{"formula": "KCN (1s, relative to Fermi level, for C)", "source": "lab-measured", "core-level binding energy [eV]": 285}